Measured properties

EuC2 (298 K) was studied experimentally, and its formation enthalpy equals -38 kJ/mol.
As measured, LiUO3 (298.15 K) is found to have a formation enthalpy of -1520 kJ/mol.